Values from experiment

Experiments find that Tb0.2Gd0.8Al2 (in 19 kOe field) has a Curie temperature of 168 K.

Experiments find that ErCo4B (P6/mmm, CeCo4B type) has a Curie temperature of 386 K.

Experiment gives La0.67Sr0.33MnO3 (film, epitaxial on (001) LaAlO3, -2.0% compressive strain) a Curie temperature of 300 K.

Experiment gives EuO a Curie temperature of 69.594 K.

Experiment gives Ga0.989Mn0.011As (film) a Curie temperature of 35 K.

Experiment gives Fe0.74Al0.26 a Curie temperature of 767 K.

Experiments find that BaFe12O19 (M-type hexagonal ferrite) has a Curie temperature of 723 K.

Experiments find that MnNiSi0.6Ge0.4 has a Curie temperature of 520 K.

Experiment gives DyRh1.1Sn3.6 a Curie temperature of 2.1 K.

Experiment gives Fe2CrO4 (spinel) a Curie temperature of 473 K.

Experiments find that Fe3O4 (Fd-3m, magnetite (inverse spinel)) has a Curie temperature of 850 K.

Experiments find that Y3In0.5Fe4.5O12 (garnet) has a Curie temperature of 444 K.